Measured properties

Task: give the experimental result for EuS (Fm-3m, rock salt, 4f-5d transition).
Answer: optical gap 1.65 eV

Task: give the experimental result for LiNbO3.
Answer: optical gap 3.79 eV

Task: give the experimental result for Ag2S (film, acanthite, chemical bath deposited, annealed in nitrogen at 200-400 C).
Answer: optical gap 1.36 eV

Task: give the experimental result for ZnO (P63mc, film, wurtzite, Al-doped, sputtered from 3 wt% Al2O3 target at 455 C, optical transmittance).
Answer: optical gap 3.48 eV

Q: What optical gap has been measured for IrS2 (direct, 300 K)?
A: 0.9 eV.

Q: What optical gap has been measured for AgGaGe5Se12 (100 K)?
A: 2.42 eV.

Q: What optical gap has been measured for CdO (polycrystal, indirect, degenerate n-type, annealed at 800 C, Burstein-shifted, photocurrent spectroscopy)?
A: 1.06 eV.

Q: What optical gap has been measured for TiO2 (I41/amd, anatase, approximate)?
A: 3.4 eV.

Task: give the experimental result for ZnO (film, undoped, direct allowed, average of several analyses, optical absorption).
Answer: optical gap 3.26 eV

Q: What optical gap has been measured for Si (amorphous, film, hydrogenated a-Si:H, Tauc gap, approximate)?
A: 1.7 eV.

Task: give the experimental result for ZnO (P63mc, film, wurtzite, undoped sol-gel nanocrystalline film on glass, optical transmittance).
Answer: optical gap 3.27 eV

Task: give the experimental result for SnO2 (film, direct transition, CVD-grown at 400 C, optical absorption).
Answer: optical gap 3.87 eV

Task: give the experimental result for YTaO4 (luminescence excitation spectrum).
Answer: optical gap 5.0 eV

Task: give the experimental result for GaN (P63mc, wurtzite, two-dimensional nanosheets, UV-visible spectroscopy).
Answer: optical gap 3.3 eV

Task: give the experimental result for Ga2Se3 (β, indirect, 300 K).
Answer: optical gap 1.96 eV

Q: What optical gap has been measured for Cu2O (film, passive film, extrapolated mobility gap)?
A: 1.86 eV.